{"formula": "MgBr2 (for Mg-Br)", "source": "experimental", "bond length [Å]": 2.7}
{"formula": "Tm (close-packed hexagonal, for Tm-Tm, 298 K)", "source": "experimental", "bond length [Å]": 3.48}
{"formula": "SrO2(H2O)8 (for O-O)", "source": "experimental", "bond length [Å]": 1.48}
{"formula": "CaS (Fm-3m, rock-salt, for Ca-S)", "source": "experimental", "bond length [Å]": 2.84}
{"formula": "ScMnSi (P-62m, Fe2P type, for Mn-Mn)", "source": "experimental", "bond length [Å]": 2.66}
{"formula": "Ar (solid, for Ar-Ar)", "source": "experimental", "bond length [Å]": 3.75}
{"formula": "Sc3NiC4 (Sc(1) site, for Sc-C)", "source": "experimental", "bond length [Å]": 2.3813}
{"formula": "S (orthorhombic, within S8 molecule, for S-S)", "source": "experimental", "bond length [Å]": 2.059}
{"formula": "Fe90Zr10 (amorphous, annealed at 623 K, longer of two fitted subshells, for Fe-Fe, 298 K)", "source": "experimental", "bond length [Å]": 2.38}
{"formula": "Gd (to 6 neighbours in adjacent layers, for Gd-Gd, 298 K)", "source": "experimental", "bond length [Å]": 3.572}
{"formula": "TlI (Cmcm, B33, shortest of five, for Tl-I)", "source": "experimental", "bond length [Å]": 3.346}
{"formula": "LiNi0.45Co0.15Mn0.4O2 (R-3m, 3a site, average over mixed cations, for Ni-O)", "source": "experimental", "bond length [Å]": 1.9818}
{"formula": "CuO (for Cu-O)", "source": "experimental", "bond length [Å]": 1.958}
{"formula": "Al8FeMg3Si6 (hP18, Al(2)-Al(3), for Al-Al)", "source": "experimental", "bond length [Å]": 2.73}
{"formula": "ThOS (for Th-O)", "source": "experimental", "bond length [Å]": 2.416}
{"formula": "PbMo6Se8 (R-3, Chevrel phase, average of two intracluster distances, for Mo-Mo)", "source": "experimental", "bond length [Å]": 2.715}
{"formula": "Gd10Cl17C4 (within C2 unit, for C-C)", "source": "experimental", "bond length [Å]": 1.47}
{"formula": "Mg2SiO4 (γ, for Si-O)", "source": "experimental", "bond length [Å]": 1.655}
{"formula": "Sr3As4 (Fdd2, shortest, for As-As)", "source": "experimental", "bond length [Å]": 2.48}
{"formula": "MnSe2 (Pa-3, pyrite, for Mn-Se, 298 K)", "source": "experimental", "bond length [Å]": 2.71}
{"formula": "N2H6SO4 (P212121, S-O(4), uncorrected for riding motion, for S-O)", "source": "experimental", "bond length [Å]": 1.468}
{"formula": "Ag (for Ag-Ag)", "source": "experimental", "bond length [Å]": 2.9}
{"formula": "NaCu3Ru4O12 (for Na-O)", "source": "experimental", "bond length [Å]": 2.64}
{"formula": "Fe2SiO4 (Pnma, olivine (fayalite), M1 site, polyhedron mean, for Fe-O)", "source": "experimental", "bond length [Å]": 2.157}